[measured] Fe0.942Si0.058 (composition converted from 3 wt% Si, 1373 K): mean surface energy = 1.85 J/m²
[measured] Fe (δ (bcc), may be adjusted to stated temperature, 1723 K): mean surface energy = 1.95 J/m²